Experimental results

## Na0.8Ca0.2Al1.2Si2.8O8 (at 589 nm, oligoclase, middle principal value)
Experimental results
refractive index: 1.543

## Al2O3 (at 589 nm, corundum, white sapphire, least principal value)
Experimental results
refractive index: 1.76

## FeAsO4(H2O)2 (at 589 nm, scorodite, greatest principal value)
Experimental results
refractive index: 1.814

## As2S3 (amorphous, at 1550 nm)
Experimental results
refractive index: 2.44

## BaTiO3 (at 546 nm, tetragonal, along c)
Experimental results
refractive index: 2.37

## Ta2O5 (amorphous, film, at 514.5 nm)
Experimental results
refractive index: 2.2423

## H2O (at 550 nm, ice)
Experimental results
refractive index: 1.311

## Ge (film, at 2000 nm, 300 K)
Experimental results
refractive index: 4.3

## BaTiO3 (at 630 nm, 4mm, along c)
Experimental results
refractive index: 2.37

## CaFe3Si2O8(OH) (at 589 nm, ilvaite, approximate, least principal value)
Experimental results
refractive index: 1.878

## Na2ZrSiO5 (at 589 nm, orthorhombic, least principal value)
Experimental results
refractive index: 1.741

## ZnO (Ga-doped)
Experimental results
refractive index: 2.02

## ZnS (film, sputtered polycrystalline film, mixed cubic and hexagonal, visible range)
Experimental results
refractive index: 2.3

## Rb2Cu(SO4)2(H2O)6 (at 589 nm, greatest principal value)
Experimental results
refractive index: 1.5036

## MgTi2O5 (at 589 nm, greatest principal value)
Experimental results
refractive index: 2.23

## KCa2AlBe2Si12O30(H2O)0.5 (at 589 nm, milarite, in the basal plane)
Experimental results
refractive index: 1.532

## Na2Ca3Si6O16 (at 589 nm, devitrite, least principal value)
Experimental results
refractive index: 1.564

## Al4Fe3(OH)6(PO4)4(H2O)2 (at 589 nm, middle principal value)
Experimental results
refractive index: 1.653

## TiO2 (I41/amd, at 589 nm, anatase, least principal value, 293 K)
Experimental results
refractive index: 2.488

## Li(N2H5)BeF4 (at 577 nm, along c, 298 K)
Experimental results
refractive index: 1.4042

## TlBr (298 K)
Experimental results
refractive index: 2.4

## SiC (at 1064.2 nm, hexagonal, in the basal plane, 298 K)
Experimental results
refractive index: 2.583

## ZnSe (at 550 nm)
Experimental results
refractive index: 2.58

## Nd2O3
Experimental results
refractive index: 2.05